La0.60Ba0.40Fe0.02Mn0.98O3 (perovskite, maximum field 2 T, 10 K) | experimental | saturation moment per atom 0.652 μB
FeTi3S6 (saturation moment, per intercalated metal atom) | experimental | saturation moment per atom 0.21 μB
Zn0.4Fe2.6O4 | experimental | saturation moment per atom 0.814 μB
Co64V15Al21 (parent, spontaneous magnetization, 6 K) | experimental | saturation moment per atom 0.37 μB
GdCo3 (crystalline compound, 4.2 K) | experimental | saturation moment per atom 0.55 μB
MnCoGe (P63/mmc, Ni2In type, approximate) | experimental | saturation moment per atom 0.92 μB
Co0.983W0.017 (5 wt% W, extrapolated to 0 K from 23 C, 0 K) | experimental | saturation moment per atom 1.63 μB
Gd(Fe0.67Al0.33)12 (I4/mmm, ThMn12 type, 300 K) | experimental | saturation moment per atom 0.467 μB
Gd (high purity) | experimental | saturation moment per atom 7.63 μB
Dy (P63/mmc, hcp, 4.2 K) | experimental | saturation moment per atom 10.4 μB
Fe3O4 (inverse spinel) | experimental | saturation moment per atom 0.583 μB
Fe3O4 (magnetite, inverse spinel) | experimental | saturation moment per atom 0.586 μB
Mn4N (net moment per unit cell of Mn4N) | experimental | saturation moment per atom 0.24 μB